Laboratory data

Q: What optical gap has been measured for C0.9594B0.0213O0.0193 (amorphous, film, ta-C:B, E04 gap, 2.13 at% B, optical absorption)?
A: 2.0 eV.

Task: give the experimental result for BiOCl (powder, indirect, UV-Vis diffuse reflectance Tauc).
Answer: optical gap 3.2 eV

Task: give the experimental result for WO3 (film, monoclinic, indirect Tauc plot, porous film, diffuse reflectance Tauc plot).
Answer: optical gap 2.8 eV

Task: give the experimental result for TiO2 (I41/amd, film, anatase, doped with 2.44 at% Mo, annealed at 400 °C).
Answer: optical gap 3.2 eV

Q: What optical gap has been measured for AlB12 (α, tetragonal, optical absorption, 300 K)?
A: 2.0 eV.

Q: What optical gap has been measured for GaAs (film, 1e+17 carriers per cm³, n-type, solar cell absorber layer, external quantum efficiency edge)?
A: 1.4 eV.

Q: What optical gap has been measured for ZnO (P63mc, film, wurtzite, direct allowed, chemical bath deposited, annealed at 300 C, UV-Vis absorption Tauc plot)?
A: 3.1 eV.

Task: give the experimental result for ZnTe (film, p-type, heavily Sb-doped (about 2% Sb in flux), optical absorption).
Answer: optical gap 2.2 eV